Some typical values of the forbidden gap are 0 eV for Cu2Sb and 0.23 eV for CoSb3.